Laboratory data

Experiment gives SiO2 (silica) a mean surface energy of 0.307 J/m².
Experiments find that Cr (Im-3m, bcc) has a mean surface energy of 2.2 J/m².
Experiments find that Au (in inert atmosphere, average over orientations, 1173 K) has a mean surface energy of 1.4 J/m².
Experiments find that Fe (Fm-3m, fcc, 1623 K) has a mean surface energy of 2.1 J/m².
Experiments find that NaCl (in vacuum or inert gas, 298 K) has a mean surface energy of 0.3 J/m².
Experiments find that Co (solid at melting point) has a mean surface energy of 1.95 J/m².
Experiments find that Au (reported as surface stress, near melting point, 1293 K) has a mean surface energy of 1.4 J/m².
Experiment gives ZrO2 (amorphous, surface enthalpy, derived from calorimetric data) a mean surface energy of 0.7 J/m².
Experiment gives Pt a mean surface energy of 3 J/m².
Experiments find that Ni has a mean surface energy of 1.86 J/m².
Experiments find that Au (crystal-vapor, generally at elevated temperature) has a mean surface energy of 1.485 J/m².
Experiment gives NaCl (NaCl structure, surface enthalpy) a mean surface energy of 0.276 J/m².
Experiment gives Ag (solid just below melting point, approximate) a mean surface energy of 1.2 J/m².
Experiments find that Cu (near the melting point) has a mean surface energy of 1.72 J/m².
Experiment gives B2O3 (solid) a mean surface energy of 0.096 J/m².
Experiment gives Fe (polycrystal, δ) a mean surface energy of 2.08 J/m².
Experiment gives Al (average over unspecified orientations, 723 K) a mean surface energy of 1 J/m².
Experiment gives MgO (approximate experimental value) a mean surface energy of 1.2 J/m².
Experiments find that CaO (total surface energy, 296 K) has a mean surface energy of 1.31 J/m².
Experiment gives Zn (surface tension of solid, 653 K) a mean surface energy of 0.83 J/m².
Experiments find that W (generally measured just below melting point) has a mean surface energy of 2.9 J/m².
Experiment gives Ni (1488 K) a mean surface energy of 2.385 J/m².
Experiments find that Ag (high temperature, printed temperature unit doubtful) has a mean surface energy of 1.14 J/m².
Experiment gives Fe (δ, 1678 to 1788 K) a mean surface energy of 1.91 J/m².